Measured properties

formula	Curie temperature (experimental) [K]
RuSr2GdCu2O8	133
Pd0.85Co0.15 (zero pressure)	419
Co2TiO4 (inverse spinel, ferrimagnetic Néel temperature, from susceptibility peak)	47
FeGe (P213, cubic B20)	280
Fe (bcc)	1040
Fe16N2 (α'' tetragonal)	810
La0.79Ca0.21MnO3 (slightly oxygen-deficient (O3-y), metal-insulator transition specimen)	193
Ho0.9Th0.1 (P63/mmc, hcp, from helix to structure with large basal ferromagnetic component)	30
YTiO3	29
Er2Fe17C2.5 (P63/mmc, Th2Ni17 type, C content approximate)	663
CuRhMnO4	35
EuErCuTe3 (Cmcm, KZrCuS3 type, ferrimagnetic, from Néel fit of inverse susceptibility)	4.2
FeZnMo3O8	20
Yb3Fe5O12 (garnet)	548
MnFeCrO4 (spinel)	375
FeRh (Pm-3m, ferromagnetic phase stable above 328 K)	668